By experiment, one obtains for Na(NH4)HPO4(H2O)4 (at 589 nm, stercorite, greatest principal value, 298 K) a refractive index of 1.469.
By experiment, one obtains for InAs (at 299792 nm, at 1 THz) a refractive index of 3.78.
By experiment, one obtains for NaCa2Al5Si5O20(H2O)6 (at 589 nm, thomsonite, greatest principal value) a refractive index of 1.53.
By experiment, one obtains for Mg5F2Si2O8 (at 589 nm, greatest principal value) a refractive index of 1.612.
Measurements on Co(NH4)2(SO4)2(H2O)6 (at 589 nm, monoclinic, greatest principal value) yield a refractive index of 1.503.
By experiment, one obtains for CaAl2Si4O12(H2O)6 (at 589 nm, chabazite, single listed value for anisotropic crystal) a refractive index of 1.48.
By experiment, one obtains for Pt(NH3)2BrNO2 (at 589 nm, trans isomer, least principal value) a refractive index of 1.778.
Measurements on Na2Mg(B6O8(OH)4)2(H2O)4 (P21/c, at 589 nm, aristarainite, least principal value) yield a refractive index of 1.484.
Measurements on Sb2O3 (film, at 366 nm, evaporated film) yield a refractive index of 2.2.
Measurements on Na2CaAl4Si10O28(H2O)20 (at 589 nm, faujasite, approximate, fully hydrated) yield a refractive index of 1.48.
By experiment, one obtains for ZnO a refractive index of 1.92.
Measurements on Ge (Fd-3m, at 4000 nm, diamond cubic, 300 K) yield a refractive index of 4.0247.